{"formula": "Fe2Si4O10(OH)2 (powder, ferripyrophyllite, 2M monoclinic)", "source": "lab-measured", "monoclinic angle β [°]": 95.3}